Experimental results

Sn (polycrystal, 99.8% Sn, annealed sheet) by measurement -> Vickers hardness 7.2 kgf/mm²
Al0.512Ni0.487Nb0.001 (Pm-3m, polycrystal, B2, grains in two-phase alloy) by measurement -> Vickers hardness 270 kgf/mm²
FeO (1073 K) by measurement -> Vickers hardness 50 kgf/mm²
W ((110) face, 100 g load, zone melted) by measurement -> Vickers hardness 405 kgf/mm²
SiC (HV1, average value) by measurement -> Vickers hardness 3500 kgf/mm²
Ni77.5B15Si7.5 (amorphous) by measurement -> Vickers hardness 890 kgf/mm²
NH4H2AsO4 (I-42d, KDP structure, along a) by measurement -> Vickers hardness 75.8 kgf/mm²
CrN (cubic) by measurement -> Vickers hardness 1093 kgf/mm²
Al5Fe2 (orthorhombic, 0.25 N load) by measurement -> Vickers hardness 1100 kgf/mm²
Ni (film, electrodeposited, Watts bath pH 5.0, annealed 430 C 15 min) by measurement -> Vickers hardness 68 kgf/mm²
VB (Cmcm, CrB type) by measurement -> Vickers hardness 2300 kgf/mm²
W ((111) face, 400 g load, zone melted) by measurement -> Vickers hardness 387 kgf/mm²